Reported measurements

According to lab measurements, TmBa2Cu3O7 (orthorhombic YBa2Cu3O7 type, resistive midpoint, oxygen content 7-y) has a superconducting temperature of 92.5 K. According to lab measurements, La1.85Sr0.15CuO4 (K2NiF4 type, T tetragonal, approximate) has a superconducting temperature of 38 K. In the laboratory, ErRh4B4 (upper critical temperature; reentrant, normal again below 0.93 K) shows a superconducting temperature of 8.7 K. According to lab measurements, Nb0.8Sn0.2 (Pm-3n, A15 (Cr3O type), highly disordered, fired at 1800 C for 3 h) has a superconducting temperature of 5.6 K. In the laboratory, W60Re40 (Pm-3n, film, A-15, approximate composition) shows a superconducting temperature of 11 K. In the laboratory, Ca5C60 (onset) shows a superconducting temperature of 8.4 K. In the laboratory, YBa2Cu3O6.87 (powder, orthorhombic Y123) shows a superconducting temperature of 93.5 K. According to lab measurements, (BiSe)1.10NbSe2 (misfit layered) has a superconducting temperature of 2.7 K. According to lab measurements, Bi2Sr2CuO6 (2201, oxygen content unspecified (Oy)) has a superconducting temperature of 10 K. In the laboratory, IrSiZr (C37-oP12 (Co2Si)) shows a superconducting temperature of 2.04 K. In the laboratory, Mo80P10B10 (amorphous, metallic glass, highest value reported) shows a superconducting temperature of 9 K. In the laboratory, Tl0.5Pb0.5Sr2Ca2Cu3O9 (tetragonal, approximate value) shows a superconducting temperature of 120 K. In the laboratory, Ru2Sc (C14) shows a superconducting temperature of 1.67 K. In the laboratory, Ti75Nb25 (polycrystal, nominal composition, cast and homogenized) shows a superconducting temperature of 7.2 K. In the laboratory, PdSi shows a superconducting temperature of 0.93 K. In the laboratory, PbMo6Se8 (R-3, Chevrel phase) shows a superconducting temperature of 3.8 K. According to lab measurements, Nb3Ga has a superconducting temperature of 21 K. In the laboratory, AgSnSe2 shows a superconducting temperature of 4.7 K. According to lab measurements, Cu0.7Mo3Se4 (upper end of transition, lower end 5.44 K) has a superconducting temperature of 5.9 K. According to lab measurements, YBa2Cu3O6.5 (powder) has a superconducting temperature of 46 K. According to lab measurements, EuBa2Cu3O6.98 (Pmmm, orthorhombic) has a superconducting temperature of 95 K. In the laboratory, Ba2Ca2Cu3O7 shows a superconducting temperature of 120 K. According to lab measurements, La1.9Sr0.1CuO4 has a superconducting temperature of 26 K. According to lab measurements, (Yb0.95Ca0.05)Ba2Cu4O8 (Cmmm, 124, maximum Tc) has a superconducting temperature of 85 K.